Reported measurements

By experiment, one obtains for Zr (P63/mmc, α (hcp), 293 K) a resistivity of 40.5 μΩ cm.
Measurements on Mo (electrical conductivity) yield a resistivity of 5.15 μΩ cm.
Measurements on Cu (commercial purity, 293 K) yield a resistivity of 1.78 μΩ cm.
By experiment, one obtains for Pb (polycrystal, 200 K) a resistivity of 13.6 μΩ cm.
Measurements on Cr (polycrystal, 78.2 K) yield a resistivity of 0.5 μΩ cm.
Measurements on Ag0.879Pt0.121 (polycrystal, annealed) yield a resistivity of 10.1 μΩ cm.
By experiment, one obtains for Pb (conductivity, 293 K) a resistivity of 20 μΩ cm.
Measurements on WC (printed as conductivity) yield a resistivity of 19.2 μΩ cm.
Measurements on Pu (301 K) yield a resistivity of 145 μΩ cm.
Measurements on Cu0.955Ge0.045 (annealed at 980 C for 24 h, 273 K) yield a resistivity of 16.54 μΩ cm.
By experiment, one obtains for Ga (ideal, residual resistivity subtracted, 80 K) a resistivity of 2.73 μΩ cm.
Measurements on Mg (99.97 wt% Mg, cast) yield a resistivity of 4.2 μΩ cm.
Measurements on Fe0.512Ni0.488 (300 K) yield a resistivity of 31.4 μΩ cm.
Measurements on Na (ideally pure, 295 K) yield a resistivity of 4.75 μΩ cm.
Measurements on HfC (ceramic) yield a resistivity of 50 μΩ cm.
Measurements on Fe (373 K) yield a resistivity of 14.76 μΩ cm.
Measurements on NbN0.87 (298 K) yield a resistivity of 62.4 μΩ cm.
By experiment, one obtains for U (polycrystal, α, 99.79% pure, rolled strip annealed 8 h at 600 °C, 293 K) a resistivity of 28.7 μΩ cm.
By experiment, one obtains for CdAg (298 K) a resistivity of 6.6 μΩ cm.
By experiment, one obtains for CeC2 (273 K) a resistivity of 82.1 μΩ cm.
Measurements on Mg (heading says room temperature, text says near 0 C, along c) yield a resistivity of 3.5 μΩ cm.
Measurements on C (graphite, natural crystal, sample EP-7, in the basal plane, 298 K) yield a resistivity of 41 μΩ cm.
By experiment, one obtains for Cu (173 K) a resistivity of 0.904 μΩ cm.
By experiment, one obtains for Zn (approximate conductivity, 293 K) a resistivity of 5.88 μΩ cm.
By experiment, one obtains for Pt (293 K) a resistivity of 10.6 μΩ cm.
By experiment, one obtains for Ag (1073 K) a resistivity of 7 μΩ cm.
Measurements on Hg (solid, along c, 227.7 K) yield a resistivity of 17.7 μΩ cm.
By experiment, one obtains for W (near 273 K (temperature printed as 237 K)) a resistivity of 4.89 μΩ cm.
Measurements on C (polycrystal, graphite, coarsely crystalline filaments, 293 K) yield a resistivity of 50 μΩ cm.
By experiment, one obtains for Li (Im-3m, bcc, 6Li isotope, residual resistivity subtracted, 295 K) a resistivity of 9.21 μΩ cm.
Measurements on V (273 K) yield a resistivity of 19 μΩ cm.
By experiment, one obtains for VN0.87 (300 K) a resistivity of 77 μΩ cm.